Laboratory data

- As2S3 (298.15 K): standard entropy (measured) 164.05 J/(mol K)
- BiOCl (298 K): standard entropy (measured) 102 J/(mol K)
- ZrC (cubic): standard entropy (measured) 33 J/(mol K)
- WO2.96 (298 K): standard entropy (measured) 74.94 J/(mol K)
- CaGeO3 (triclinic, 298 K): standard entropy (measured) 87.4 J/(mol K)
- Mg(OH)2 (trigonal, 298 K): standard entropy (measured) 63.1 J/(mol K)
- ZnI2 (298 K): standard entropy (measured) 161.08 J/(mol K)
- ScCl3 (rhombohedral, 298 K): standard entropy (measured) 121.3 J/(mol K)
- Cs (298 K): standard entropy (measured) 85.1 J/(mol K)
- LiClO4 (298 K): standard entropy (measured) 126 J/(mol K)
- N2O5 (hexagonal, 298 K): standard entropy (measured) 178 J/(mol K)
- In (298 K): standard entropy (measured) 57.65 J/(mol K)
- FeS (P-62c, troilite, 298.15 K): standard entropy (measured) 60.321 J/(mol K)
- Pb3O4 (298 K): standard entropy (measured) 210.85 J/(mol K)
- U (α, 298 K): standard entropy (measured) 50.21 J/(mol K)
- CoSeO3(H2O)2 (derived from solubility product and formation enthalpy, uncertainty 18.6, 298.15 K): standard entropy (measured) 245.1 J/(mol K)
- SrH2 (orthorhombic): standard entropy (measured) 52 J/(mol K)
- Fe2P (hexagonal, 298 K): standard entropy (measured) 72.4 J/(mol K)
- KHCO3 (monoclinic): standard entropy (measured) 109 J/(mol K)
- CdSO4 (298 K): standard entropy (measured) 123.39 J/(mol K)
- Rb2S (cubic, 298 K): standard entropy (measured) 134 J/(mol K)
- Al2SiO5 (andalusite, 298.15 K): standard entropy (measured) 92 J/(mol K)
- Ho (P63/mmc, α, hcp, 298.15 K): standard entropy (measured) 75.45 J/(mol K)
- CF1.125 ((CF)n-type graphite fluoride, 298 K): standard entropy (measured) 23.64 J/(mol K)
- NiS (α): standard entropy (measured) 53 J/(mol K)
- P (white, 298 K): standard entropy (measured) 41.05 J/(mol K)
- AlTi (δ, 298 K): standard entropy (measured) 52.3 J/(mol K)
- V2O3 (rhombohedral, 298 K): standard entropy (measured) 98.8 J/(mol K)
- Rh (298 K): standard entropy (measured) 31.5 J/(mol K)
- KHF2 (α, 298.15 K): standard entropy (measured) 104.26 J/(mol K)
- S (crII, 298.15 K): standard entropy (measured) 32.07 J/(mol K)
- GdF3 (298.15 K): standard entropy (measured) 114.8 J/(mol K)